CdO possesses a bandgap of 0.84 eV.

CdTl₂Se₄ ($E_g$ = 0.84 eV) is a semiconductor.

With a bandgap of approximately 2.62 eV, Na₆Cd₇S₁₀ is a semiconductor.

Another example is CdGaInS₄, with a bandgap of around 2.58 eV.